Laboratory data

Ga (from low-temperature heat capacity, calorimetric) by measurement -> Debye temperature 320 K
Ir (at T about half the Debye temperature, calorimetric) by measurement -> Debye temperature 290 K
Ti3AlC2 (312 MAX phase, calorimetric) by measurement -> Debye temperature 765 K
SmS (Fm-3m, NaCl structure, elastic) by measurement -> Debye temperature 268 K
Cd (elastic, 0 K) by measurement -> Debye temperature 222 K
AgBr (Fm-3m) by measurement -> Debye temperature 120 K
FeCl2 (calorimetric) by measurement -> Debye temperature 290 K
Cr3Ir (Pm-3n, A15) by measurement -> Debye temperature 449 K
Mo (fit to specific heat near half the Debye temperature, calorimetric) by measurement -> Debye temperature 379 K
YC1.35 (I-43d, sesquicarbide, Pu2C3 type, calorimetric) by measurement -> Debye temperature 557 K
Ba8Zn2.1Ge41.5 (from thermal expansion; 2.4 framework vacancies per cell) by measurement -> Debye temperature 210 K
LiBaF3 (from Hill average velocities, elastic, 293 K) by measurement -> Debye temperature 417.9 K
Cu2S (α, orthorhombic) by measurement -> Debye temperature 300 K
USn3 (high-temperature limit, from heat capacity above the low-temperature region, calorimetric) by measurement -> Debye temperature 196 K
Rb (resistivity) by measurement -> Debye temperature 65 K
Sb (low-temperature limit where available, calorimetric) by measurement -> Debye temperature 207 K
MgO (Fm-3m, rock-salt, fit to heat capacity over a temperature range, not the 0 K limit, calorimetric) by measurement -> Debye temperature 758 K
Hg (solid, fit to heat capacity over a wide temperature range, pre-1926 data, calorimetric) by measurement -> Debye temperature 97 K
YNi4B (low-temperature value, T < 12 K, calorimetric) by measurement -> Debye temperature 458 K
Cu (value at 0 K, elastic) by measurement -> Debye temperature 345 K
RbBr (Fm-3m, rocksalt, low-temperature limit, calorimetric) by measurement -> Debye temperature 134 K
Ti (fitted where Cv is about half the Dulong-Petit value, calorimetric) by measurement -> Debye temperature 400 K
Nb0.75Zr0.25 (polycrystal, arc-melted, annealed at 1000 C, calorimetric) by measurement -> Debye temperature 215 K
Ge (calorimetric) by measurement -> Debye temperature 363 K
La1.85Ba0.15CuO4 (recalculated for seven atoms per formula; oxygen content 4-y, calorimetric) by measurement -> Debye temperature 359 K
ZnO (elastic, 298 K) by measurement -> Debye temperature 419 K
O2 (solid, from specific heat at T near half the Debye temperature, calorimetric) by measurement -> Debye temperature 90 K
Fe5Si3 (calorimetric) by measurement -> Debye temperature 423 K
KCl (sylvite, calorimetric) by measurement -> Debye temperature 232 K
LiF (calorimetric) by measurement -> Debye temperature 736 K
Pb (at T about half the Debye temperature, calorimetric) by measurement -> Debye temperature 85 K
HgTe (F-43m, zincblende, low-temperature limit, calorimetric) by measurement -> Debye temperature 148 K